Values from experiment

formula	unit cell (measured)
MoC (Fm-3m, 298 K)	a = 4.273 Å
Fe2MnSi (Fm-3m, L2_1)	a = 5.671 Å
ZrOs2 (P63/mmc, C14)	a = 5.19 Å, c = 8.53 Å
BaGeF6 (BaSiF6 type)	a = 7.3 Å, c = 7.11 Å
RbCrP2O7 (NaFeP2O7 (I) type)	a = 7.478 Å, b = 9.891 Å, c = 8.227 Å
CsV3(H2O)2(B2P4O16(OH)4) (monoclinic)	a = 9.588 Å, b = 18.408 Å, c = 5.035 Å
CaBr2(H2O)6	c = 3.98 Å
La0.7Sr0.3CrO3 (powder, rhombohedral LaCoO3 type, hexagonal axes)	a = 5.483 Å, c = 13.3 Å
CsI (298 K)	a = 4.568 Å
Mg (P63/mmc, hcp, 298 K)	a = 3.21 Å, c = 5.21 Å
Al2O3 (sapphire)	c = 13 Å
RbIO4 (I41/a, scheelite type)	a = 5.92 Å, c = 13.05 Å
Na7(PO4)2F(H2O)19 (Fd-3c, natrophosphate)	a = 27.712 Å
Na3(VO2)B6O11	a = 7.736 Å, b = 10.188 Å, c = 12.57 Å
KAl2BSi3O10(OH)2 (boromuscovite-1M)	a = 5.077 Å, b = 8.775 Å, c = 10.061 Å
Co (Fm-3m, powder, β, face-centered cubic, annealed at 793-823 K and quenched, 291 K)	a = 3.544 Å
Ba0.9925Er0.0075TiO3 (P4mm, ceramic, tetragonal perovskite, 298 K)	a = 3.994 Å, c = 4.036 Å
AgPb2.40As2Sb3Mn1.60S12 (menchettiite)	a = 19.233 Å, b = 12.633 Å, c = 8.476 Å
Dy3Fe0.5SnS7 (hexagonal)	a = 9.609 Å, c = 6.181 Å
Na3AlAs2 (orthorhombic)	a = 13.604 Å, b = 6.895 Å, c = 6.227 Å
NaHSO4(H2O) (matteuccite)	a = 8.213 Å, b = 7.812 Å, c = 7.805 Å
AgPbSb3S6 (andorite VI (senandorite), orthorhombic)	c = 25.48 Å
CePO4(H2O) (P6222, rhabdophane)	a = 6.96 Å, c = 6.372 Å
Bi2Te2Se (R-3m, kawazulite)	c = 29.66 Å